Reported measurements

- (UO2)3(AsO4)2(H2O)12 (troegerite, specific gravity of mineral): density (measured) 3.3 g/cm³